Reported measurements

Q: What heat capacity has been measured for BiOCl (298 K)?
A: 74.04 J/(mol K).

Task: give the experimental result for CaNb2O6 (298.15 K).
Answer: heat capacity 171.8 J/(mol K)

Q: What heat capacity has been measured for Mn (α, 298 K)?
A: 26.32 J/(mol K).

Q: What heat capacity has been measured for Sn (mean specific heat)?
A: 26.8 J/(mol K).

Task: give the experimental result for Pb2(NH4)Cl5 (283 K).
Answer: heat capacity 221 J/(mol K)

Task: give the experimental result for Fe (α, bcc).
Answer: heat capacity 26 J/(mol K)

Task: give the experimental result for PbF2 (298 K).
Answer: heat capacity 72.285 J/(mol K)

Q: What heat capacity has been measured for Er (293 K)?
A: 28.1 J/(mol K).

Q: What heat capacity has been measured for Li?
A: 24.41 J/(mol K).

Task: give the experimental result for S (α, mean over range, 273 to 373 K).
Answer: heat capacity 23.4 J/(mol K)

Q: What heat capacity has been measured for Ag2O (298 K)?
A: 65.9 J/(mol K).

Q: What heat capacity has been measured for C (graphite, pyrolytic, 273 K)?
A: 7.69 J/(mol K).